YBa2Cu3O7 (Pmmm, orthorhombic, for Cu-O, 298 K) by measurement -> bond length 1.92 Å
KCl (cation-anion distance, half the cubic cell edge, for K-Cl) by measurement -> bond length 3.14 Å
CrO2 (for Cr-O) by measurement -> bond length 1.9 Å
CuO (for Cu-O) by measurement -> bond length 1.947 Å
KFe3(Si3Fe)O10(OH)2 (1M mica, mean over O and OH, octahedral M2 site, for Fe-O) by measurement -> bond length 2.106 Å
Ni2SiO4 (olivine, shortest, M(2)-O(2), for Ni-O) by measurement -> bond length 2.041 Å
Si (Fd-3m, diamond, for Si-Si) by measurement -> bond length 2.35 Å
TiSe2 (CdX2 type, for Ti-Se) by measurement -> bond length 2.554 Å
Mn2B (I4/mcm, CuAl2 type, for B-B) by measurement -> bond length 2.104 Å
OsSe2 (Pa-3, pyrite type, for Os-Se) by measurement -> bond length 2.478 Å
Li2PdO2 (Immm, Li2CuO2 type, shorter of two distances, for Li-O) by measurement -> bond length 1.94 Å
LiVO2 (for V-O) by measurement -> bond length 1.95 Å